{"formula": "YBa2Cu3O6.5 (oxygen content inferred from lattice parameters)", "source": "measured", "superconducting temperature [K]": 50}
{"formula": "Ta2Re3", "source": "measured", "superconducting temperature [K]": 1.4}
{"formula": "Y0.5Sc0.5Ba2Cu3O7", "source": "measured", "superconducting temperature [K]": 90}
{"formula": "Y2O2Bi (I4/mmm, polycrystal, ThCr2Si2 type, post-oxidized, excess O incorporated, c/a 3.423)", "source": "measured", "superconducting temperature [K]": 2.12}
{"formula": "PrOs4Sb12 (skutterudite)", "source": "measured", "superconducting temperature [K]": 1.85}
{"formula": "Mo0.25U0.75 (γ-U)", "source": "measured", "superconducting temperature [K]": 1.94}
{"formula": "K3C60", "source": "measured", "superconducting temperature [K]": 19}
{"formula": "Ti70V30 (β (bcc))", "source": "measured", "superconducting temperature [K]": 6.2}
{"formula": "PdH (Fm-3m, rocksalt, approximate maximum, at x = 1.0)", "source": "measured", "superconducting temperature [K]": 9}
{"formula": "Tl2Ba2CaCu2O8 (film)", "source": "measured", "superconducting temperature [K]": 97}
{"formula": "AgBi (synthesized at about 40,000 atm)", "source": "measured", "superconducting temperature [K]": 2.78}
{"formula": "V3Si (Pm-3n, A15)", "source": "measured", "superconducting temperature [K]": 17.2}
{"formula": "La (cubic)", "source": "measured", "superconducting temperature [K]": 6}
{"formula": "HgBa2CuO4.1", "source": "measured", "superconducting temperature [K]": 94.1}
{"formula": "Nb3Au (Pm-3n, A15)", "source": "measured", "superconducting temperature [K]": 10.8}
{"formula": "Bi2Sr2Ca2Cu3O10 (film, 2223, layered sputtering, annealed 810 C 1 h, oxygen-deficient)", "source": "measured", "superconducting temperature [K]": 82}
{"formula": "SmFeAsO0.85 (zero resistance)", "source": "measured", "superconducting temperature [K]": 50}
{"formula": "Tl2Ba2Ca2Cu3O10", "source": "measured", "superconducting temperature [K]": 130}
{"formula": "Si2Th (P6/mmm, β, C32)", "source": "measured", "superconducting temperature [K]": 2.4}
{"formula": "KC8", "source": "measured", "superconducting temperature [K]": 0.136}
{"formula": "CaC6 (R-3m, rhombohedral, zero field)", "source": "measured", "superconducting temperature [K]": 11.4}
{"formula": "Pr0.87LaCe0.13CuO4 (fully reduced by vacuum annealing)", "source": "measured", "superconducting temperature [K]": 20.5}
{"formula": "Bi2Sr2CaCu2O8 (2212, oxygen content y not specified; entropy-conserving extrapolation)", "source": "measured", "superconducting temperature [K]": 94.5}
{"formula": "LaO0.9F0.1FeAs (P4/nmm, ZrCuSiAs type, approximate, maximum at x about 0.1)", "source": "measured", "superconducting temperature [K]": 26}
{"formula": "Ba0.85Ir4As12 (filled skutterudite)", "source": "measured", "superconducting temperature [K]": 4.8}
{"formula": "Sc13C10 (I-43d, Th3P4 type)", "source": "measured", "superconducting temperature [K]": 8.5}
{"formula": "Ba0.6K0.4Bi0.9Pb0.1O3", "source": "measured", "superconducting temperature [K]": 21.5}
{"formula": "Bi2Sr2CaCu2O8 (2212, approximate, variable Sr/Ca ratio, oxygen excess)", "source": "measured", "superconducting temperature [K]": 90}
{"formula": "Pd3P (Pnma, Fe3C type, oP16)", "source": "measured", "superconducting temperature [K]": 0.75}
{"formula": "AlAu4", "source": "measured", "superconducting temperature [K]": 0.7}
{"formula": "Bi (film, approximate, depends on film formation temperature)", "source": "measured", "superconducting temperature [K]": 6}
{"formula": "SmBa2Cu3O7 (orthorhombic Y123 type, oxygen content 7-x)", "source": "measured", "superconducting temperature [K]": 93.5}